NiTe (P63/mmc, NiAs type, 298 K) was studied experimentally, and its standard entropy equals 19.13 cal/(mol K). As measured, In5S6 (298 K) is found to have a standard entropy of 89.5 cal/(mol K). As measured, ZrO2 (P21/c, baddeleyite, 298.15 K) is found to have a standard entropy of 12.12 cal/(mol K). CdI2 (CdI2 type, 298 K) was studied experimentally, and its standard entropy equals 38.5 cal/(mol K). As measured, PbSO4 (298 K) is found to have a standard entropy of 35.2 cal/(mol K). As measured, MgSiO3 (298 K) is found to have a standard entropy of 16.22 cal/(mol K). As measured, CuN3 (azide, 298 K) is found to have a standard entropy of 24 cal/(mol K). Ca3Al2O6 (298 K) was studied experimentally, and its standard entropy equals 49.1 cal/(mol K). U (α, 298 K) was studied experimentally, and its standard entropy equals 12.02 cal/(mol K). Ag2S (298 K) was studied experimentally, and its standard entropy equals 33.5 cal/(mol K). As measured, CsIO3 (298 K) is found to have a standard entropy of 40 cal/(mol K). SnBr4 (298 K) was studied experimentally, and its standard entropy equals 63.2 cal/(mol K). Li2SO4 (II) was studied experimentally, and its standard entropy equals 27 cal/(mol K). Mg (298 K) was studied experimentally, and its standard entropy equals 7.81 cal/(mol K). PrH2 (298 K) was studied experimentally, and its standard entropy equals 13.6 cal/(mol K). As measured, ErCl3(H2O)6 (298 K) is found to have a standard entropy of 95.3 cal/(mol K). As measured, Ni (298 K) is found to have a standard entropy of 7.14 cal/(mol K). Nd was studied experimentally, and its standard entropy equals 17.5 cal/(mol K). Ca (α, 298 K) was studied experimentally, and its standard entropy equals 9.9 cal/(mol K). Fe0.95O (wüstite, 298 K) was studied experimentally, and its standard entropy equals 13.76 cal/(mol K). As measured, ZnS (F-43m, sphalerite, 298.15 K) is found to have a standard entropy of 13.77 cal/(mol K). As measured, In (face-centered tetragonal) is found to have a standard entropy of 13.82 cal/(mol K). As measured, Be(OH)2 (beta, 298 K) is found to have a standard entropy of 12 cal/(mol K). As measured, SiO2 (cristobalite, 298 K) is found to have a standard entropy of 10.35 cal/(mol K). As measured, UO3(H2O) (β, orthorhombic, 298 K) is found to have a standard entropy of 30 cal/(mol K). As measured, K2Si4O9 (β, 298 K) is found to have a standard entropy of 63.5 cal/(mol K). As measured, MnTe (298 K) is found to have a standard entropy of 22.4 cal/(mol K). CeS (Fm-3m, NaCl type, 298 K) was studied experimentally, and its standard entropy equals 18.7 cal/(mol K). As measured, HgO (red, hexagonal, 298 K) is found to have a standard entropy of 17 cal/(mol K). As measured, Al2Si2O5(OH)4 (dickite, 298 K) is found to have a standard entropy of 47.1 cal/(mol K). Ru (298 K) was studied experimentally, and its standard entropy equals 6.9 cal/(mol K). As measured, B4C (298.15 K) is found to have a standard entropy of 6.482 cal/(mol K).